Measured properties

Na3AlF6 (cryolite, initial bulk density of shock-wave sample) | measured | density 2.96 g/cm³
Ag0.972Pt0.028 (polycrystal, annealed) | measured | density 10.7 g/cm³
Pb3Bi2S6 (xilingolite, monoclinic, natural mineral, measured directly) | measured | density 7.08 g/cm³
Nd (P63/mmc, hcp, 293 K) | measured | density 6.89 g/cm³
As (metallic, 298 K) | measured | density 5.7 g/cm³
Ca2Al0.57Fe1.43O5 (Ima2, X-ray density) | measured | density 3.862 g/cm³
Na2Mn(SO4)2(H2O)2 (P21/c) | measured | density 2.824 g/cm³
U(BH4)4 | measured | density 2.67 g/cm³
Al2O3 (R-3c, corundum, specific gravity of mineral) | measured | density 4 g/cm³
Na2Fe2Al(PO4)3 (P21/c, wyllieite, natural mineral with minor Mn, Mg, Ca) | measured | density 3.601 g/cm³
Cr3C2 (orthorhombic, theoretical (fully dense)) | measured | density 6.68 g/cm³
CaSO4 (Cmcm, anhydrite, from X-ray cell) | measured | density 2.96 g/cm³
Am (fcc) | measured | density 13.77 g/cm³
NbF3 | measured | density 4.02 g/cm³
Cu2SnTe3 (cubic) | measured | density 6.23 g/cm³
Pb(Lu0.5Nb0.5)O3 (perovskite-type) | measured | density 9.143 g/cm³
Nd2O2S (hexagonal) | measured | density 6.22 g/cm³
Al4(SO4)(OH)10(H2O)5 (felsobanyaite, given as specific gravity) | measured | density 2.33 g/cm³
Co (99% pure, 298 K) | measured | density 8.9 g/cm³
Ca3(AsO4)2 (powder, amorphous powder, 298 K) | measured | density 3.62 g/cm³
Ge7SnSb2Te7Se4 (amorphous) | measured | density 5.63 g/cm³
Po (one of several solid forms) | measured | density 9.2 g/cm³
NaHS (R-3m, B22) | measured | density 1.79 g/cm³
CsIO4 (288 K) | measured | density 4.259 g/cm³
PuVO3 (orthorhombic) | measured | density 9.39 g/cm³
WC | measured | density 15.55 g/cm³
Nd (double hexagonal close packed) | measured | density 6.9 g/cm³
Au2Mn (I4/mmm, powder, body-centred tetragonal) | measured | density 15.33 g/cm³
KAlSi3O8 (amazonite (triclinic)) | measured | density 2.56 g/cm³
NiPtBr6(H2O)6 (trigonal) | measured | density 3.715 g/cm³
CsO2 (292 K) | measured | density 3.77 g/cm³
MgB6O7(OH)6(H2O)2 (Pbca, aksaite, measured specific gravity) | measured | density 1.99 g/cm³